- Bi6Te2Mo2O21 (at 589 nm, chiluite, in the basal plane): refractive index (measured) 2.4
- LiF (Fm-3m, NaCl type): refractive index (measured) 1.4